Values from experiment

formula & method & diffusion coefficient [cm²/s] \\
\hline
SiO2 (amorphous, for B, 1273 K) & experiment & 1e-18 \\
ZnSe (low Zn pressure anneal, concentration-independent, for In, 833 K) & experiment & 7.4e-13 \\
Pb (chemical diffusion, dilute In, for In, 558 K) & experiment & 2.3e-10 \\
Ti0.962Al0.038 (β, intrinsic diffusion, for Al, 1523 K) & experiment & 1.41e-08 \\
Na (solid near melting point, for Na) & experiment & 1.9e-07 \\
Ag (approximate value, for Ag, 773 K) & experiment & 1.3e-13 \\
Au (lattice diffusion, under electric current, for Ag, 1123 K) & experiment & 1.26e-09 \\
Si (for Ti, 1273 K) & experiment & 1.19e-09 \\
Ge (for Li, 1123 K) & experiment & 1e-05 \\
Fe (22 at% Ni, for Ni, 1473 K) & experiment & 9.3e-11 \\
Se (trigonal, for Se, along c, 490 K) & experiment & 1e-13 \\
Al0.893Li0.107 (effective diffusivity with trapping, 3 mass% Li, for H, 873 K) & experiment & 1.07e-05 \\
Ti0.965V0.035 (β, intrinsic diffusivity in alloy, for V, 1523 K) & experiment & 1.49e-08 \\
U (polycrystal, β, mean of two values, for Fe, 1033 K) & experiment & 2.6e-08 \\
Pb (starting concentration 1.9 at% Mg, for Mg, 543 K) & experiment & 1.3e-09 \\
GaAs (Be-doped, p-type, 3e18 cm-3 holes as grown, for Ga, 1145 K) & experiment & 2.37e-18 \\